Values from experiment

Ir (Fm-3m, fcc) was studied experimentally, and its melting point equals 2739 K.
As measured, K2W3O10 (monoclinic, incongruent) is found to have a melting point of 1115 K.
As measured, B2H6 is found to have a melting point of 107.7 K.
YbCl2 was studied experimentally, and its melting point equals 981 K.
As measured, Ca (β) is found to have a melting point of 1116 K.
K was studied experimentally, and its melting point equals 335.3 K.
LiAlSi3O8 was studied experimentally, and its melting point equals 1455 K.
As measured, ThC2 (cubic) is found to have a melting point of 2927 K.
Cu (commercial-purity DHP copper) was studied experimentally, and its melting point equals 1356 K.
Cu2O (Pn-3m, cuprite, approximate) was studied experimentally, and its melting point equals 1500 K.
SiI4 (SnI4 type) was studied experimentally, and its melting point equals 394 K.
CsBr was studied experimentally, and its melting point equals 909.15 K.
YbMg2 (P63/mmc, C14 Laves) was studied experimentally, and its melting point equals 991 K.
As measured, AlRu (Pm-3m, CsCl type) is found to have a melting point of 2300 K.
MgTe (P63mc, β, wurtzite) was studied experimentally, and its melting point equals 1360 K.
As measured, Am (Im-3m, γ, bcc) is found to have a melting point of 1449 K.